Reported measurements

Na (at 590 nm) was studied experimentally, and its refractive index equals 0.03.

CuCl (F-43m, at 1064 nm, zincblende) was studied experimentally, and its refractive index equals 1.923.

As measured, Mg3(PO4)2(H2O)8 (at 589 nm, bobierite, greatest principal value) is found to have a refractive index of 1.543.

As measured, TiO2 (P42/mnm, at 589 nm, rutile, synthetic crystal, least principal value) is found to have a refractive index of 2.62.

LiF (film, at 157 nm) was studied experimentally, and its refractive index equals 1.485.

CuCl (cubic -43m) was studied experimentally, and its refractive index equals 1.97.

As measured, TlI0.543Br0.457 (at 4000 nm, 298 K) is found to have a refractive index of 2.382.

As measured, GaAs0.375P0.625 (polycrystal, at 1030 nm, Se- or Te-doped, n~1e18 cm-3, 300 K) is found to have a refractive index of 3.23.

CoSeO3(H2O)2 (P21/c, at 589 nm, cobaltomenite, greatest principal value) was studied experimentally, and its refractive index equals 1.769.

Ca2FeAl2Si3O12(OH) (P21/m, at 589 nm, epidote, natural, about 0.93 Fe3+ per formula, least principal value) was studied experimentally, and its refractive index equals 1.727.

As measured, Ca5(AsO4)3(OH) (at 589 nm, apatite, along c) is found to have a refractive index of 1.684.

PbCO3 (Pnma, aragonite type, average over the principal directions) was studied experimentally, and its refractive index equals 1.98.

As2S3 (at 671 nm, orpiment, Li light, greatest principal value) was studied experimentally, and its refractive index equals 3.02.

As measured, Ba0.25Sr0.75Nb2O6 (tetragonal (4mm), in the basal plane) is found to have a refractive index of 2.31.

As measured, SiO2 (at 589 nm, low quartz (β-quartz in the source's naming), along c) is found to have a refractive index of 1.552.

LiNbO3 (at 632.8 nm, doped 0.34 at% Nd, 2.56 mol% MgO, in the basal plane) was studied experimentally, and its refractive index equals 2.2842.

BaNa2MnTiB2Si6O20 (at 589 nm, tienshanite, in the basal plane) was studied experimentally, and its refractive index equals 1.666.

As measured, MgO (at 4000 nm) is found to have a refractive index of 1.67.

Na2Ni(SO4)2(H2O)4 (at 589 nm, middle principal value) was studied experimentally, and its refractive index equals 1.52.

Al2.4Si0.6O4.8 (at 589 nm, mullite (2:1), greatest principal value) was studied experimentally, and its refractive index equals 1.663.

CaAl4Si2O10(OH)2 (at 589 nm, margarite, single listed value) was studied experimentally, and its refractive index equals 1.643.

K6Ce2(SO4)6(H2O) (at 589 nm, middle principal value) was studied experimentally, and its refractive index equals 1.538.

BaZrSi3O9 (at 589 nm, bazirite, along c) was studied experimentally, and its refractive index equals 1.691.

FeCr2O4 (chromite, visible, relative to air) was studied experimentally, and its refractive index equals 2.11.